Values from experiment

Researchers measured Ga2O3 (film, β, direct-allowed Tauc plot, polycrystalline, annealed at 1000 °C, with homo-buffer layer on quartz glass, Tauc plot) and found that its optical gap is 4.95 eV. When BaSi2 (film, orthorhombic, evaporated polycrystalline film, photocurrent onset, photoresponse onset) is measured, the optical gap is 1.28 eV. Researchers measured Si (amorphous, film, RF magnetron sputtered, Tauc-Lorentz-Urbach fit to transmittance, optical transmission) and found that its optical gap is 1.19 eV. When CdSe (film, polycrystalline film, optical measurements) is measured, the optical gap is 1.75 eV. When Ag2In2GeSe6 (200 K) is measured, the optical gap is 1.59 eV. Researchers measured Si (amorphous, film, hydrogenated (a-Si:H), optical absorption) and found that its optical gap is 1.72 eV. When Cu3SbS3 (film) is measured, the optical gap is 1.83 eV. Researchers measured AgIn(MoO4)2 (powder, hydrothermal nanosheets, from absorption edge, UV-vis diffuse reflectance) and found that its optical gap is 2.25 eV. Researchers measured MoSe2 (monolayer, photoluminescence peak, CVD monolayer in lateral heterostructure with WSe2, photoluminescence) and found that its optical gap is 1.52 eV. Researchers measured Cu2O (film, electrodeposited, optical absorption) and found that its optical gap is 2.08 eV. When ZnTe (film, N-doped, sputtered at 180 C in Ar with 1% N2, approximate, possible secondary phase, UV-Vis absorption) is measured, the optical gap is 2.1 eV. Researchers measured Eu2O3 (valence band to empty 4f, optical) and found that its optical gap is 4.2 eV. When Cu2ZnSnSe4 (polycrystal, optical absorption) is measured, the optical gap is 0.96 eV. When Cu2O (direct forbidden, exponent 2/3 plot, optical absorption Tauc plot, 298 K) is measured, the optical gap is 1.96 eV. When TiO2 (anatase, direct-gap Tauc fit, nanoribbons, minor rutile, uncertainty 0.4 eV, diffuse reflectance Tauc plot) is measured, the optical gap is 3.3 eV. When SrGa1.07In0.93S4 (film, approximate, Ce-doped, reabsorption seen in cathodoluminescence) is measured, the optical gap is 2.5 eV. Researchers measured In2O3 (n-type) and found that its optical gap is 2.93 eV. When NaTaO3 (powder, hydrothermal) is measured, the optical gap is 4.13 eV. Researchers measured V2O5 (film, RF sputtered at 5% O2 partial pressure) and found that its optical gap is 2.25 eV. When CdS (film, chemical bath deposited) is measured, the optical gap is 2.4 eV. When CdS (film, direct, chemical bath deposited, annealed in air without CdCl2, average over bath pH 8.3-10.5, Tauc plot) is measured, the optical gap is 2.32 eV. When GaAs (direct, p-type, extrapolated from (αhν)^2 plot, approximate, optical absorption) is measured, the optical gap is 1.4 eV. Researchers measured ZnO (P63mc, film, wurtzite, direct, iodine-doped, 6 at.% I in bath, annealed at 450 C in air, Tauc plot, 298 K) and found that its optical gap is 3.12 eV. When Ga2O3 (amorphous, film, Cu-doped, about 0.2-0.3 at% Cu, p-type, Tauc plot) is measured, the optical gap is 4.79 eV.